Values from experiment

| formula | core-level binding energy [eV], lab-measured |
|---|---|
| Co (2s, for Co) | 925.3 |
| W (4f7/2, for W) | 31.5 |
| Fe2O3 (film, 2p3/2, surface oxide on Ti-Fe multilayer, for Fe) | 710.4 |
| Lu (5p1/2, for Lu) | 33.6 |